Measured properties

Experiment gives InP (donor, V4+/V3+, p-type, for V) a defect level above the valence band of 0.21 eV. Experiment gives Si (ion-implanted at Si-SiO2 interface, for Ba) a defect level above the valence band of 0.5 eV. Experiments find that Si (charge transition (+/0), 20 MeV Br ion irradiated, approximate, for divacancy) has a defect level above the valence band of 0.2 eV. Experiments find that GaAs (acceptor, complex centre, approximate, LPE material, for Si) has a defect level above the valence band of 0.1 eV.